Values from experiment

composition, source, superconducting temperature [K]
"Nb (wire, RRR = 750)", experimental, 9.3
Ta0.58Ir0.42, experimental, 6.6
YBa2Cu2.79Mn0.21O6.92, experimental, 72
NdFeAsO0.89F0.11, experimental, 52
LaAg, experimental, 1.062
Re0.76V0.24, experimental, 4.52
"HgBa2CaCu2O6 (Hg-1212, highest reported)", experimental, 128
"HgBa2Ca2Cu3O8 (Hg-1223, bulk sample, oxygen content near optimum)", experimental, 135
"Gd1.2Ba1.8Cu3O7 (approximate, oxygen content 7-delta)", experimental, 40
"Ti0.5V0.5 (β, homogenized and quenched from 1200 C)", experimental, 7.3